## Si
Lab-measured results
Vickers hardness: 1000 kgf/mm²

## KCl (Fm-3m, NaCl structure, 77 K)
Lab-measured results
Vickers hardness: 35 kgf/mm²

## Mg (polycrystal, 98.5% purity, microwave sintered and extruded, 0.17% porosity)
Lab-measured results
Vickers hardness: 41 kgf/mm²

## Hf
Lab-measured results
Vickers hardness: 190 kgf/mm²

## RbCl (doped with 0.59 mol% Sr2+)
Lab-measured results
Vickers hardness: 19.3 kgf/mm²

## NaBrO3 ((-1-1-1) face)
Lab-measured results
Vickers hardness: 160 kgf/mm²

## CoSbS (Pmn21, costibite, 15 g load)
Lab-measured results
Vickers hardness: 781 kgf/mm²

## TiO2 (film, plasma-sprayed coating, HV0.5 load)
Lab-measured results
Vickers hardness: 570 kgf/mm²

## Zn5(CO3)2(OH)6 (C2/m, polycrystal, hydrozincite, natural fine-grained aggregate)
Lab-measured results
Vickers hardness: 56 kgf/mm²

## SiC (ceramic, hot-pressed, 0.5 kg load)
Lab-measured results
Vickers hardness: 2960 kgf/mm²

## Mo0.841Hf0.159 (77 K)
Lab-measured results
Vickers hardness: 689 kgf/mm²

## Os (P63/mmc, polycrystal, hcp, approximate, arc-melted button)
Lab-measured results
Vickers hardness: 800 kgf/mm²

## Mo2C
Lab-measured results
Vickers hardness: 2000 kgf/mm²

## SiC
Lab-measured results
Vickers hardness: 2500 kgf/mm²

## ZrN (film, 200 gf load, indent measured by SEM, 11 um reactively sputtered coating)
Lab-measured results
Vickers hardness: 2663 kgf/mm²

## Mg (polycrystal, microhardness, 98.5% purity, microwave sintered and extruded at 350 C)
Lab-measured results
Vickers hardness: 40 kgf/mm²

## W2B5 (P63/mmc, W2B5 type)
Lab-measured results
Vickers hardness: 2660 kgf/mm²

## Cu50Zr50 (amorphous)
Lab-measured results
Vickers hardness: 568 kgf/mm²

## Pt60Ni15P25 (amorphous, melt-spun wire)
Lab-measured results
Vickers hardness: 385 kgf/mm²

## NiAsS (gersdorffite)
Lab-measured results
Vickers hardness: 698 kgf/mm²

## Rh (microhardness, HV0.02)
Lab-measured results
Vickers hardness: 132 kgf/mm²

## NbSi2 (P6222, C40)
Lab-measured results
Vickers hardness: 700 kgf/mm²

## Al2O3 (film, plasma-sprayed coating, mainly gamma with traces of alpha, about 2% porosity)
Lab-measured results
Vickers hardness: 1310 kgf/mm²

## TiB2 (hexagonal, microhardness)
Lab-measured results
Vickers hardness: 2700 kgf/mm²